Experimental results

When SiC (P63mc, film, 4H, Z1/2 centre, n-type as-grown epilayer, carbon vacancy assignment generally believed, for C vacancy) is measured, the defect level below the conduction band is 0.66 eV.

When Si (donor, after annealing near 450 C, for O thermal donor) is measured, the defect level below the conduction band is 0.06 eV.

Researchers measured Si (double donor, interstitial, for Sc) and found that its defect level below the conduction band is 0.5 eV.

Researchers measured Si (double donor, +/++, unresolved thermal donor species, for oxygen-related thermal donor) and found that its defect level below the conduction band is 0.15 eV.

Researchers measured GaAs (donor, approximate value, for S) and found that its defect level below the conduction band is 0.006 eV.

Researchers measured Si (radiation-induced, for divacancy) and found that its defect level below the conduction band is 0.39 eV.

Researchers measured Si (irradiated single crystals, for oxygen-divacancy complex) and found that its defect level below the conduction band is 0.22 eV.

Researchers measured Si (-/0 transition, 3 MeV proton irradiated, for divacancy) and found that its defect level below the conduction band is 0.41 eV.

When SiC (6H, donor, for N) is measured, the defect level below the conduction band is 0.14 eV.

Researchers measured Si (electron trap, 1 MeV electron irradiated, for divacancy) and found that its defect level below the conduction band is 0.41 eV.

When InP (film, donor, low-temperature-grown, tentative assignment, for P antisite (P on In site)) is measured, the defect level below the conduction band is 0.38 eV.

When SiC (P63mc, 6H, single donor (+/0), originally assigned as acceptor, for W) is measured, the defect level below the conduction band is 1.2 eV.

When GaP (donor, for Li) is measured, the defect level below the conduction band is 0.091 eV.

Researchers measured GaN (donor, tentative assignment, electron-irradiated, for N vacancy) and found that its defect level below the conduction band is 0.06 eV.

When Si (lowest acceptor state, for Au) is measured, the defect level below the conduction band is 0.54 eV.

When Si (acceptor, substitutional, for Pd) is measured, the defect level below the conduction band is 0.22 eV.

Researchers measured SiC (P63mc, 4H, acceptor, V4+/V3+, approximate, for V) and found that its defect level below the conduction band is 0.97 eV.

When Si (approximate, 0/+ transition, for vacancy-interstitial boron pair) is measured, the defect level below the conduction band is 0.4 eV.

When Si (neutron-irradiated n-type, electron trap, tentative assignment, for divacancy) is measured, the defect level below the conduction band is 0.45 eV.

Researchers measured CdS (donor, S site, for Br) and found that its defect level below the conduction band is 0.03 eV.

When SiC (4H, donor, N on carbon site, for N) is measured, the defect level below the conduction band is 0.1 eV.

Researchers measured Si (acceptor, for Ni) and found that its defect level below the conduction band is 0.43 eV.

When Si (interstitial Cr, (0/+), proposed assignment, for Cr) is measured, the defect level below the conduction band is 0.22 eV.

When ZnO (donor, ionisation energy of singly ionised vacancy V_O+, for O vacancy) is measured, the defect level below the conduction band is 0.44 eV.